## Fe (Im-3m, bcc, along [111])
Measured results
Young's modulus: 280 GPa

## Mg (P63/mmc, hcp, 99.80% purity, 293 K)
Measured results
Young's modulus: 45 GPa

## Al2O3 (R-3c, sapphire)
Measured results
Young's modulus: 380 GPa

## BeO (ceramic)
Measured results
Young's modulus: 350 GPa

## Ho (hcp, 300 K)
Measured results
Young's modulus: 65 GPa

## NiFe2O4 (ceramic)
Measured results
Young's modulus: 155 GPa

## ZnO (303 K)
Measured results
Young's modulus: 120 GPa

## NbB2 (298 K)
Measured results
Young's modulus: 637 GPa

## SiC (ceramic, typical engineering ceramic)
Measured results
Young's modulus: 400 GPa

## Ti (in tension)
Measured results
Young's modulus: 107 GPa

## Cu (polycrystal, oxygen-free, wrought, annealed, 298 K)
Measured results
Young's modulus: 117 GPa

## SiO2 (quartz)
Measured results
Young's modulus: 96 GPa

## Au (99.99% purity, 293 K)
Measured results
Young's modulus: 79 GPa

## Si (derived from measured stiffnesses, along [111])
Measured results
Young's modulus: 186 GPa

## CaF2 (Fm-3m, fluorite, along [111])
Measured results
Young's modulus: 92 GPa

## Fe80P15C5 (amorphous)
Measured results
Young's modulus: 122 GPa

## SiC (α, whisker, tensile modulus along whisker axis)
Measured results
Young's modulus: 483 GPa

## Cu (whisker)
Measured results
Young's modulus: 120 GPa

## Zr2WP2O12 (ceramic, sintered with MgO additive, about 97% dense)
Measured results
Young's modulus: 74 GPa

## HfN (ceramic, 5% porosity, 298 K)
Measured results
Young's modulus: 420 GPa

## Bi
Measured results
Young's modulus: 34 GPa

## C (polycrystal, graphite, pyrolytic graphite, as deposited below 2500 C, along c)
Measured results
Young's modulus: 3.4 GPa

## Si (along [111], 293 K)
Measured results
Young's modulus: 188 GPa

## Al6Si2O13 (ceramic, mullite, monolithic ceramic, may contain glassy grain-boundary phase)
Measured results
Young's modulus: 230 GPa

## BeO (ceramic, ceramic of density 2.85 g/cm3)
Measured results
Young's modulus: 262 GPa

## SiC (CVD, 1210 K)
Measured results
Young's modulus: 370 GPa

## Al (polycrystal, cast)
Measured results
Young's modulus: 66 GPa

## ZrC (Fm-3m, rock-salt (B1), sample density 6.118 g/cm3, not fully dense, 298 K)
Measured results
Young's modulus: 318 GPa

## Nb3Sn (Pm-3n, polycrystal, A15, reacted layer, about 1-2 at.% Cu, slightly Sn-poor, 300 K)
Measured results
Young's modulus: 130 GPa

## Gd9.33(SiO4)6O2 (P63/m, oxyapatite)
Measured results
Young's modulus: 148 GPa

## WC
Measured results
Young's modulus: 677 GPa

## CdSe (film, on GaSb (211)B substrate)
Measured results
Young's modulus: 53 GPa